Measured properties

| compound | core-level binding energy [eV], experimental |
|---|---|
| Lu2O3 (4d3/2, for Lu) | 205 |
| NiO (2p3/2, referenced to adventitious C 1s at 284.9 eV, for Ni) | 854.6 |
| La (4d5/2, for La) | 102.5 |
| CdO (O 1s, referenced to adventitious C 1s at 284.6 eV, for O) | 528.6 |
| Nd2O3 (3d5/2, relative to vacuum level, for Nd) | 989.8 |
| Cr2O3 (film, Cr 2p3/2, in inner corrosion film on steel, for Cr) | 576.46 |
| Pd0.138Ag0.862 (3d3/2, for Pd) | 340.1 |
| Tl (3d3/2, for Tl) | 2485 |
| Al (2p3/2, for Al) | 72.5 |
| V (3s, for V) | 66.2 |
| Ni (L1 edge (2s), for Ni) | 1008.6 |
| LiClO4 (1s, for O) | 533.4 |